Laboratory data

compound	melting point (lab-measured) [°C]
Pd	1547
KCN (cubic)	634.5
Fe2O3 (hematite)	1570
Mo	2595
TlBr (Pm-3m, CsCl type, congruent)	480
Pb	327.5
La3Ga5.5Nb0.5O14 (langasite type)	1470
Nb	2472